[measured] Fe2TeO6(H2O)3 (cuzticite): density = 3.9 g/cm³
[measured] KNa2B3Si12O30 (P6/mcc, poudretteite, calculated from X-ray cell): density = 2.53 g/cm³
[measured] H2O (C2/c, ice V, 110 K): density = 1.24 g/cm³
[measured] Al(OH)3 (P21/c, hydrargillite (gibbsite)): density = 2.35 g/cm³
[measured] Fe (Im-3m, α (bcc)): density = 7.89 g/cm³
[measured] IrSbTe (pyrite-type derivative, ordered, 298 K): density = 11.2 g/cm³
[measured] ThGeS (powder, tetragonal, X-ray density): density = 8.46 g/cm³
[measured] Y (P63/mmc, hcp, 293 K): density = 4.475 g/cm³
[measured] Zr2S3: density = 4.29 g/cm³
[measured] SrNa0.25Ta0.75O3 (perovskite, X-ray density): density = 6.898 g/cm³
[measured] Mn1.11Al0.89 (τ, tetragonal, metastable phase, 72 wt% Mn): density = 5.2 g/cm³
[measured] RuPS (P21/c, arsenopyrite type, 298 K): density = 6.04 g/cm³
[measured] CaCO3 (orthorhombic): density = 2.94 g/cm³
[measured] H2 (P63/mmc, powder, hcp, pure parahydrogen, 1.65 K): density = 0.088 g/cm³
[measured] Au (rounded value, 298 K): density = 19.3 g/cm³
[measured] SrSO4 (celestine): density = 3.98 g/cm³
[measured] SrHfO3 (Pnma, orthorhombic perovskite): density = 7.6 g/cm³
[measured] Mn5(PO4)2(PO3OH)2(H2O)4 (hureaulite): density = 3.19 g/cm³
[measured] ZnMoO4: density = 4.34 g/cm³
[measured] RhPSe (pyrite-type derivative, ordered, 298 K): density = 7.26 g/cm³
[measured] LaFeO3 (Pnma, orthorhombic): density = 6.63 g/cm³
[measured] Sn3(OH)2OSO4 (orthorhombic): density = 4.12 g/cm³
[measured] CaSeO4(H2O)2 (monoclinic, 298 K): density = 2.68 g/cm³
[measured] CdSO4(H2O)2.67 (monoclinic, 298 K): density = 3.09 g/cm³